By experiment, one obtains for CuWO4 (298 K) a standard entropy of 129 J/(mol K).
By experiment, one obtains for CaZrO3 (perovskite, 298.15 K) a standard entropy of 100.08 J/(mol K).
By experiment, one obtains for K2Cr2O7 (triclinic) a standard entropy of 291 J/(mol K).
By experiment, one obtains for CoCl2 (298 K) a standard entropy of 106 J/(mol K).
By experiment, one obtains for Sc (298.15 K) a standard entropy of 34.64 J/(mol K).
By experiment, one obtains for CdGa2S4 (298 K) a standard entropy of 226.1 J/(mol K).
Measurements on MoS2 (298 K) yield a standard entropy of 62.6 J/(mol K).
Measurements on HgTe (cubic, 298 K) yield a standard entropy of 111.5 J/(mol K).
Measurements on YCl3 (298 K) yield a standard entropy of 136.8 J/(mol K).
By experiment, one obtains for KBrO3 (R3m, trigonal, 298 K) a standard entropy of 149.1 J/(mol K).
By experiment, one obtains for ZnSO4(H2O)7 (298 K) a standard entropy of 386.6 J/(mol K).
By experiment, one obtains for ThS (corrected to stoichiometric ThS, 298 K) a standard entropy of 69.81 J/(mol K).
By experiment, one obtains for GaCl3 a standard entropy of 133 J/(mol K).
By experiment, one obtains for CoCl2(H2O)2 (298 K) a standard entropy of 188 J/(mol K).
Measurements on BaSO4 (baryte, 298 K) yield a standard entropy of 132.2 J/(mol K).
By experiment, one obtains for NiCl2 (298 K) a standard entropy of 98.16 J/(mol K).